compound	diffusion prefactor D0 (measured) [cm²/s]
Ge (for Co, 900 to 1200 K)	0.16
Fe0.9379C0.0621 (polycrystal, for Fe, 1273 to 1573 K)	0.05
Au0.98Pt0.02 (chemical interdiffusion, for Pt, 1198 to 1328 K)	0.62
Ge (electronically intrinsic, for Ge, 702 to 1177 K)	25.4
Fe0.98V0.02 (polycrystal, for V, 1273 to 1723 K)	3.92
Si (polycrystal, substitutional dopant, for As)	0.658
KI (for Tl, 713 to 923 K)	0.008
Fe (Im-3m, α, bcc, ferromagnetic range, for Mn)	1.49
Ti (α, for H, 500 to 1100 K)	0.033
Pb (for Pb)	1.4
Cu (for Co)	1.93
U0.906Mo0.094 (for U, 1073 to 1313 K)	0.0025
Ni (for Al, 1400 to 1600 K)	1.87
Nb (for V, 1273 to 1673 K)	2.21
Mo0.15Ti0.85 (polycrystal, for U, 1173 to 1673 K)	2.88
Ti (polycrystal, β, lower-energy term of two listed, for Mo, 1173 to 1873 K)	0.008
Fe (bcc, interstitial diffusion, for H)	0.0012
Pb (for Pb, 480 to 596 K)	1.372
Cu (Fm-3m, fcc, for Hg)	0.35
GaAs (for Sn, 700 to 1250 K)	0.0006
Cu (for Cu)	0.2
Ni (fcc, for Ni)	1.9
Ni0.514Co0.486 (for Co, 974 to 1092 K)	0.096
CdSe (saturated Se pressure, for Cd, 873 to 1173 K)	0.0412